Experimental results

When La (calorimetric) is measured, the Debye temperature is 132 K. Researchers measured Te and found that its Debye temperature is 130 K. Researchers measured Ba8Au5.1Si40.9 (type-I clathrate) and found that its Debye temperature is 270 K. Researchers measured Bi (high-temperature value, from half the Debye temperature up to it, calorimetric) and found that its Debye temperature is 120 K. When C (diamond, 0 K limit, elastic) is measured, the Debye temperature is 2184 K. Researchers measured Yb (α, value at 0 K, elastic) and found that its Debye temperature is 118 K. Researchers measured Mn (α, low-temperature limit, calorimetric) and found that its Debye temperature is 476 K. When AgGaSe2 (I-42d, chalcopyrite) is measured, the Debye temperature is 156 K.